Experimental results

- CaO: static permittivity (experimental) 11.6
- Na0.4975K0.4975Ca0.005Nb0.995Ti0.005O3 (ceramic, 97.6% dense): static permittivity (experimental) 553
- CaTiO3 (ceramic, microwave frequency): static permittivity (experimental) 160
- LiNbO3 (along 36° Y): static permittivity (experimental) 38.6
- Sb2O3 (at 1.5-2 kHz, 298 K): static permittivity (experimental) 12.8
- BaTiO3 (at about 3 GHz, lossy (tan delta 0.3), guide value, 298 K): static permittivity (experimental) 600
- NH4H2PO4 (clamped (constant strain), along c): static permittivity (experimental) 14
- SbBr3 (at 375 MHz): static permittivity (experimental) 5.1
- Ca0.6La0.4Ti0.6Ga0.4O3 (ceramic, microwave frequency): static permittivity (experimental) 45
- SiO2 (amorphous, film, interconnect inter-level dielectric): static permittivity (experimental) 4
- BaTiO3 (ceramic): static permittivity (experimental) 1000
- PbCO3 (cerussite, field along vibration direction of middle refractive index, middle principal value): static permittivity (experimental) 23.2
- MgSiO3 (clinoenstatite): static permittivity (experimental) 6
- SiO2 (amorphous, fused quartz, 50 Hz to 100 MHz, 293 to 423 K): static permittivity (experimental) 3.8
- FeO (NaCl type): static permittivity (experimental) 14.2
- SrTiO3 (at 1 kHz, 298 K): static permittivity (experimental) 332
- KCl (at 0.01 MHz, 298 K): static permittivity (experimental) 5.03
- BaS (Fm-3m, rock salt): static permittivity (experimental) 11.3
- Si (at 10 MHz-1 GHz, 4.2 K): static permittivity (experimental) 12.1
- Mg2Co2Nb2O9 (ceramic, at microwave frequency): static permittivity (experimental) 13.2
- Mg1.5Ni0.5SiO4 (Pnma, ceramic, olivine, microwave frequency, 93.0% dense): static permittivity (experimental) 6.49
- Na2Mo2O7 (ceramic, microwave, cold sintered, 93.7% dense): static permittivity (experimental) 13.4
- Ga2O3 (β, monoclinic): static permittivity (experimental) 10
- Ba0.7Sr0.3TiO3 (at 1 kHz): static permittivity (experimental) 4322.9